The accepted value for the band gap of Y₂Ta₂O₅N₂ is approximately 2.2 eV. For BaB₂O₄, the band gap is around 6.2 eV. Ni0.5Zn0.5Fe2O4 is a semiconductor whose band gap is 2.02 eV. NaBrO₃ is characterized by a band gap of about 4.85 eV.